Q: What unit cell has been measured for KZnF3 (powder, tetragonal perovskite type)?
A: c = 8.11 Å.